Experimental results

In the laboratory, Gd (293 K) shows a heat capacity of 37.8 J/(mol K).

In the laboratory, CaCO3 (298 K) shows a heat capacity of 83.5 J/(mol K).